Values from experiment

[measured] Pt0.95Ir0.05: resistivity = 18 μΩ cm
[measured] Cu0.9695Pd0.0305 (400 K): resistivity = 5.08 μΩ cm
[measured] FeCoNiAl0.2Si0.2 (fcc): resistivity = 69.5 μΩ cm
[measured] Dy (P63/mmc, hcp (A3), along c, 298 K): resistivity = 76.6 μΩ cm
[measured] TiSi2 (film, metal on Si crystal reaction, annealed at ≤1000 C): resistivity = 15 μΩ cm
[measured] Cu0.938Pd0.062 (90 wt% Cu, 273 K): resistivity = 6.89 μΩ cm
[measured] K3C60: resistivity = 5200 μΩ cm
[measured] Co (273 K): resistivity = 5.06 μΩ cm
[measured] NiSi2: resistivity = 30 μΩ cm
[measured] Fe (300 K): resistivity = 9.98 μΩ cm
[measured] Cu0.683Ni0.317 (fcc solid solution): resistivity = 40.5 μΩ cm
[measured] Cu (1062 K): resistivity = 7.6 μΩ cm